Laboratory data

Researchers measured GaAs (F-43m, at 1210 nm, zincblende) and found that its refractive index is 3.43.
Researchers measured HgS (at 620 nm, cinnabar, along c) and found that its refractive index is 3.256.
Researchers measured KI (at 2000 nm, cubic, 298 K) and found that its refractive index is 1.631.
When (CaSiO3)(CaCO3)(CaSO4)(H2O)15 (at 589 nm, thaumasite, relative to air, in the basal plane) is measured, the refractive index is 1.507.
When NaCaB5O9(H2O)5 (P21/c, at 589 nm, probertite, least principal value) is measured, the refractive index is 1.517.
Researchers measured Ca3(SO3)2(SO4)(H2O)12 (R-3c, at 589 nm, orschallite, along c) and found that its refractive index is 1.496.
When NaBSi2O6(H2O) (at 589 nm, searlesite, least principal value) is measured, the refractive index is 1.516.
Researchers measured MgF2 (film, at 550 nm, ion-beam-assisted deposition, unheated substrate) and found that its refractive index is 1.39.
Researchers measured Y3Al5O12 (Ia-3d, garnet Ia3d) and found that its refractive index is 1.83.
When SiO2 (amorphous, wavelength not clearly stated, 298 K) is measured, the refractive index is 1.46.
Researchers measured PbO2 (at 589 nm) and found that its refractive index is 2.23.
Researchers measured S (at 589 nm, orthorhombic, greatest principal value) and found that its refractive index is 2.24.
When SiO2 (at 589 nm, β-cristobalite (low-temperature, tetragonal), in the basal plane) is measured, the refractive index is 1.487.
When Mn4SiO7 (at 589 nm, welinite, along c) is measured, the refractive index is 1.88.
When Cu(UO2)2(PO4)2(H2O)8 (at 650 nm, torbernite, air dried to 8 H2O, in the basal plane) is measured, the refractive index is 1.618.
When Cs2Co(SO4)2(H2O)6 (at 656 nm, greatest principal value) is measured, the refractive index is 1.5106.
When Al2SiO4F2 (Pnma, at 589 nm, topaz, least principal value) is measured, the refractive index is 1.619.
When NaF (at 24000 nm) is measured, the refractive index is 0.24.
Researchers measured NaNO2 (at 532.5 nm, greatest principal value) and found that its refractive index is 1.6643.
When GeSe4 (amorphous, at 12000 nm) is measured, the refractive index is 2.3973.
When TiO2 (P42/mnm, at 589 nm, rutile, in the basal plane) is measured, the refractive index is 2.613.
When Al4(OH)10SO4(H2O)10 (at 589 nm, middle principal value) is measured, the refractive index is 1.471.
Researchers measured CsMn(SO4)2(H2O)12 (at 670.8 nm, alum) and found that its refractive index is 1.483.
Researchers measured (UO3)4(H2O)9 (at 589 nm, schoepite, middle principal value) and found that its refractive index is 1.714.